Laboratory data

When Y is measured, the density is 4.457 g/cm³.